Values from experiment

composition, source, refractive index
"CaMoO4 (at 589 nm, pawellite, along c)", lab-measured, 2
"ZnSe (film, at 550 nm, evaporated layer)", lab-measured, 2.6
"CdGeAs2 (amorphous, long-wavelength limit)", lab-measured, 3.9
"Ge (Fd-3m, at 600 nm, diamond)", lab-measured, 5.6
"C (graphite, in the basal plane)", lab-measured, 2.7
"CuSeO4(H2O)5 (at 589 nm, triclinic)", lab-measured, 1.6
"FePO4(H2O)2 (at 589 nm, metastrengite (phosphosiderite), least principal value)", lab-measured, 1.7
"CaSO4(H2O)0.5 (at 589 nm, α, least principal value)", lab-measured, 1.6
"NiCO3(H2O)6 (at 589 nm, hellyerite, greatest principal value)", lab-measured, 1.5
"Na2Ca(SO4)2 (C2/c, at 589 nm, glauberite, greatest principal value)", lab-measured, 1.5
"CaF2 (Fm-3m, at 1179 nm, fluorite)", lab-measured, 1.4
"Ca4Si2O6(CO3)(OH)2 (at 589 nm, fukalite)", lab-measured, 1.6
"LiB3O5 (at 355 nm, least principal value, 293 K)", lab-measured, 1.6
"Ge (at 193 nm, 298 K)", lab-measured, 1.1
"InP (at the photon energy of the band gap, 298 K)", lab-measured, 3.5
"KAlSi3O8 (P-1, at 589 nm, microcline, average over directions)", lab-measured, 1.5
"NH4V(SO4)2(H2O)12 (alum, cubic, yellow light)", lab-measured, 1.5
"MnCO3 (at 589 nm, rhodochrosite, greatest principal value)", lab-measured, 1.8
"SiO2 (amorphous, fused silica, typical value)", lab-measured, 1.5
CdTe (at 1064 nm), lab-measured, 2.8
"CaCO3 (powder, rounded single value)", lab-measured, 1.6
"Ce(SO4)2(H2O)4 (orange form, greatest principal value)", lab-measured, 1.8
"KNbO3 (at 633 nm, ferroelectric mm2 phase, along a)", lab-measured, 2.3
"ZnMnFe2Fe(OH)2(H2O)7(PO4)3(H2O)2 (at 589 nm, schoonerite, greatest principal value)", lab-measured, 1.7
"LaF3 (at 253.65 nm, in the basal plane)", lab-measured, 1.7
"Al2O3 (film, at 350 nm)", lab-measured, 1.7
"Zn5(CO3)2(OH)6 (at 589 nm, hydrozincite, greatest principal value)", lab-measured, 1.8
"BaF2 (at emission maximum, 300 or 220 nm)", lab-measured, 1.5
"LiIO3 (at 694 nm, in the basal plane, 293 K)", lab-measured, 1.9
Fe (at 2480 nm), lab-measured, 4.1
"Cu3AsS4 (enargite, least principal value)", lab-measured, 2.8
"EuSe (Fm-3m, at the 4f-5d absorption edge)", lab-measured, 2.4